Reported measurements

composition, source, Schottky barrier for electrons [eV]
"Si (n-type, epitaxial metal layer, with Au)", experimental, 0.85
"SiO2 (amorphous, film, with Mg)", experimental, 2.3
"Hg0.3Cd0.7Te ((111) face, Br:HBr etched surface, with Sb, 293 K)", experimental, 0.74
"GaAs (n-type, vacuum-cleaved surface, with Pt, 300 K)", experimental, 0.86
"Si ((111) face, n-type, effective zero-bias barrier of one diode, unreconstructed (1x1) interface, with Ag)", experimental, 0.74
"Ga2O3 (C2/m, β, n-type, e-beam evaporated contact, ideality factor 1.02, with Au)", experimental, 1.1
"Ga0.49In0.51P (film, Ti/Au gate contact on MOCVD layer, with Ti)", experimental, 0.87
"GaAs (n-type, after 250 C heat treatment in H2, with Au)", experimental, 0.88
"GaAs ((100) face, n-type, 3 A Te interlayer, with Ag)", experimental, 0.84
"GaAs (film, 1e+16 carriers per cm³, MOCVD-grown GaAs, metal deposited in UHV, with Nb)", experimental, 0.77
"Si ((001) face, n-type, extrapolated to 0 K from fit to 183-300 K data, with PtSi, 0 K)", experimental, 0.92
"GaN (film, n-type, MOVPE epilayer, with Ni)", experimental, 0.96